composition, source, Young's modulus [GPa]
MoSi2, experimental, 420
"Cu (polycrystal, rolled)", experimental, 126
"Al2O3 (ceramic, porosity below 1%)", experimental, 400
"Al2O3 (ruby, ruby, Cr-doped, 298 K)", experimental, 373
"TiN (film, film on gas-nitrided AISI 4140 steel; EDS shows C and O impurities, 298 K)", experimental, 350
"MnO (polycrystal, cubic, isotropic average from single-crystal data, 293 K)", experimental, 173
"Zn (angle as printed, along 70.2°)", experimental, 123.77
"Al2O3 ((1010) face, sapphire)", experimental, 400
"Ba (Im-3m, bcc, annealed, 300 K)", experimental, 12.8
"Zr (P63/mmc, hcp)", experimental, 94.08
Cu, experimental, 119.5
"ZnS (multispectral grade, hot isostatically pressed)", experimental, 73.8
"Li0.6Si (film, electrochemically lithiated)", experimental, 58
"TiC (Fm-3m, NaCl type)", experimental, 510
"BN (h-BN, 2D material, in the basal plane)", experimental, 870
Te, experimental, 41.16